Experimental results

composition, source, refractive index
"HgS (at 589 nm, cinnabar, in the basal plane)", lab-measured, 2.85
RbCl (wavelength 1-8 um), lab-measured, 1.48
"Cu3AsS4 (Pmn21, enargite, least principal value)", lab-measured, 3.081
"Na3HP2O6(H2O)9 (at 589 nm, greatest principal value, 298 K)", lab-measured, 1.4804
"Ca2Mn2B4O7(OH)6 (at 589 nm, roweite, single listed value)", lab-measured, 1.66
"PbMoO4 (at 589 nm, wulfenite, greatest principal value)", lab-measured, 2.4
"TiO2 (film, at 450 nm, substrate at 200 C)", lab-measured, 2.41
"MnSO4(H2O) (at 589 nm, in white light, greatest principal value)", lab-measured, 1.632
"Mg3Si4O10(OH)2 (Cc, at 589 nm, talc, greatest principal value)", lab-measured, 1.58
"ZnSe (polycrystal, at 489 nm)", lab-measured, 2.786
"Na0.4Ca0.6Al1.6Si2.4O8 (at 589 nm, low-temperature plagioclase (labradorite), middle principal value)", lab-measured, 1.564
"ZnS (at 5300 nm, α (hexagonal), in the basal plane)", lab-measured, 2.265
MnGaF5(H2O)7 (at 589 nm), lab-measured, 1.45
"LiYF4 (at 589.3 nm, along c)", lab-measured, 1.476
"Ba2NaNb5O15 (Cmm2, at 1064.2 nm, orthorhombic tungsten bronze, middle principal value, 303 K)", lab-measured, 2.2567
"Al2Be2(SiO4)2(OH)2 (P21/c, at 589 nm, euclase, middle principal value)", lab-measured, 1.6553